Values from experiment

In the laboratory, CeO2 (fcc, mean) shows a linear thermal expansion coefficient of 10.7 10⁻⁶/K. In the laboratory, Al2O3 (ceramic, 99.7% pure, density 3.9 g/cm3) shows a linear thermal expansion coefficient of 7 10⁻⁶/K. In the laboratory, Tc (P63/mmc, polycrystal, hcp, 150 to 298 K) shows a linear thermal expansion coefficient of 7.05 10⁻⁶/K. In the laboratory, Tl (along c, 100 K) shows a linear thermal expansion coefficient of 29.3 10⁻⁶/K. According to lab measurements, SiO2 (amorphous, vitreous silica, 700 K) has a linear thermal expansion coefficient of 0.54 10⁻⁶/K. According to lab measurements, Sb (along a, 200 K) has a linear thermal expansion coefficient of 7.7 10⁻⁶/K. According to lab measurements, Al2O3 (along c, 273 to 1400 K) has a linear thermal expansion coefficient of 8.84 10⁻⁶/K. In the laboratory, Y2O3 shows a linear thermal expansion coefficient of 7.1 10⁻⁶/K.